Measurements on Li2Sn5 (relative to BaSnO3, 2d site, for Sn, 298 K) yield an isomer shift of 2.2 mm/s.